| composition | unit cell, lab-measured |
|---|---|
| NbCl4 (I2/m setting) | a = 8.14 Å, b = 6.82 Å, c = 8.85 Å |
| OsO2 (P42/mnm, rutile) | a = 4.5 Å, c = 3.18 Å |
| RbVBP2O8(OH) (monoclinic) | a = 9.38 Å, b = 8.33 Å, c = 9.67 Å |
| Sn1.64Pb4.36Bi2Se9 (orthorhombic) | a = 4.25 Å, b = 14.07 Å, c = 32.38 Å |
| SrCe2S4 (I-43d, Th3P4 type) | a = 8.72 Å |
| TmMnB4 (298 K) | a = 5.87 Å, b = 11.33 Å, c = 3.4 Å |
| Y2Si2O7 (β (C)) | a = 6.82 Å, c = 4.72 Å |
| AlBr3 (AlBr3 type, monoclinic) | b = 7.09 Å |
| PbFe0.5Ta0.5O3 (Pm-3m, cubic perovskite) | a = 4.01 Å |
| (Fe0.9Mg0.1)2SiO4 (Fd-3m, γ (spinel), 296 K) | a = 8.22 Å |
| NpTe2 (P4/nmm, ZrSiS type) | a = 4.42 Å, c = 9 Å |
| Rb6O (P63/m, 223 K) | a = 8.39 Å, c = 30.47 Å |
| CsFePdF6 (cubic) | a = 10.64 Å |
| SmMn2Si2 (I4/mmm, polycrystal, ThCr2Si2 type) | a = 3.99 Å, c = 10.51 Å |
| CuBr (P63mc, β (wurtzite), high-temperature phase, stable 391-470 C) | a = 4.06 Å, c = 6.66 Å |
| Ag2O3 (Au2O3 type) | a = 12.87 Å, b = 10.49 Å, c = 3.66 Å |
| C (R-3m, graphite, rhombohedral) | a = 2.46 Å, c = 10.06 Å |
| SrCO3 (strontianite) | a = 5.09 Å, b = 8.36 Å, c = 6 Å |
| AlSr2Ca3Cu4O11 (tetragonal, oxygen content 11+delta) | a = 3.84 Å, c = 17.72 Å |
| Ti8S10 (P63/mmc, 10H) | a = 3.43 Å |
| TiSeTe (P-3m1, CdI2 type) | a = 3.64 Å, c = 6.29 Å |
| Cu4FePbBiS6 (miharaite) | a = 10.88 Å, b = 12 Å, c = 3.87 Å |
| LiBaAlF6 (LiBaCrF6 type) | a = 5.33 Å, b = 10.14 Å, c = 8.52 Å |
| Cu2GeTe3 (F-43m, disordered ZnS type) | a = 5.95 Å |